Measurements on Tl2ZnCl4 yield a melting point of 360 °C.